For Na2BaSnS4, the bandgap is about 3.27 eV. For Na2Cr3As3, the bandgap is zero.